Measured properties

Au2Al (orthorhombic) by measurement -> unit cell a = 3.36 Å, b = 8.84 Å, c = 3.21 Å
LiMnN (tetragonal) by measurement -> unit cell c = 6.625 Å
K2FeF5 (298 K) by measurement -> unit cell c = 12.877 Å
Y3Al5O12 (undoped) by measurement -> unit cell a = 12.005 Å
Zr3Sc4O12 (R-3) by measurement -> unit cell a = 9.37 Å, c = 8.71 Å
Cu8.12Fe0.29Bi11.54S22 (hodrushite, A2/m setting) by measurement -> unit cell a = 27.21 Å, b = 3.94 Å, c = 17.58 Å
Zn10Al6(OH)32(SO4)3(H2O)18 (glaucocerinite) by measurement -> unit cell a = 3.07 Å, c = 32.65 Å
NbCoSb (F-43m, polycrystal, half-Heusler, hot pressed at 900 C, trace Nb3Sb) by measurement -> unit cell a = 5.901 Å